Measured properties

| composition | melting point [°C], experimental |
|---|---|
| RbCl | 713 |
| GaCl3NH3 | 124 |
| Gd2S3 | 1885 |
| SeO2 (P42/mbc, tetragonal, in sealed tube) | 340 |
| Pd0.7Ag0.3 | 1375 |
| Lu2SiO5 (Ce-doped) | 2100 |
| Os | 2967 |
| La2S3 | 2100 |
| Pb (cubic) | 327 |
| In2Bi (hexagonal) | 89 |
| CoI2 | 520 |
| Be2C (Fm-3m, CaF2 type) | 2100 |
| Ni (99.99% purity) | 1454 |
| Ba5Si8O21 | 1445 |
| FeI2 | 576 |
| KNbO3 (incongruent) | 1070 |